Reported measurements

composition & method & ferroelectric Curie temperature [°C] \\
\hline
K0.475Na0.475Li0.05Nb0.95Sb0.05O3 (ceramic, perovskite) & experiment & 392 \\
Pb0.99Mo0.01Zr0.62Ti0.37O3 (ceramic, sintered in oxygen) & experiment & 376 \\
BaTiO3 (tetragonal, tetragonal to cubic transition) & experiment & 130 \\
Pb(Ni0.33Ta0.67)O3 & experiment & -180 \\
K0.474Na0.455Li0.052Nb0.948Sb0.052O3 (ceramic) & experiment & 368 \\
Ni3B7O13Cl (boracite) & experiment & 335 \\
BaTiO3 (cubic paraelectric to tetragonal ferroelectric, approximate) & experiment & 120 \\
BaTiO3 (tetragonal to cubic) & experiment & 120 \\
Ba0.92Ca0.08TiO3 (ceramic) & experiment & 113 \\
Ba2NaNb5O15 (tungsten bronze, on cooling) & experiment & 560 \\
BaBi4Ti4O15 (layer-structure oxide, ferroelectricity marked uncertain) & experiment & 395 \\
BaTiO3 (ceramic, on heating, approximate) & experiment & 140 \\